compound & method & standard entropy [J/(mol K)] \\
\hline
LiBH4 & experiment & 76 \\
ZrCl4 (monoclinic) & experiment & 186 \\